## CaTiO3 (407.4 K)
Lab-measured results
thermal conductivity: 0.034 W/(cm K)

## Sn (purity at least 99.9%, 70 K)
Lab-measured results
thermal conductivity: 0.96 W/(cm K)

## Al2O3 (R-3c, sapphire, 76 K)
Lab-measured results
thermal conductivity: 11 W/(cm K)

## HfO2 (sample purity and density not reported, 1033.2 K)
Lab-measured results
thermal conductivity: 0.017 W/(cm K)

## Rh (fcc, 298 K)
Lab-measured results
thermal conductivity: 1.5 W/(cm K)

## Al6Si2O13 (polycrystal, mullite, electrocast, aligned needles, along c, 740.2 K)
Lab-measured results
thermal conductivity: 0.05 W/(cm K)

## Ni (293 K)
Lab-measured results
thermal conductivity: 0.92 W/(cm K)

## BeO (ceramic)
Lab-measured results
thermal conductivity: 1.8 W/(cm K)

## Al2O3 (R-3c, corundum, along 36 degrees to c, 80 K)
Lab-measured results
thermal conductivity: 8.5 W/(cm K)

## Sn (at least 99.9% pure, 10 K)
Lab-measured results
thermal conductivity: 19 W/(cm K)

## W (Im-3m, bcc, 295 K)
Lab-measured results
thermal conductivity: 1.6 W/(cm K)

## Fe (99.998+% pure, 600 K)
Lab-measured results
thermal conductivity: 0.55 W/(cm K)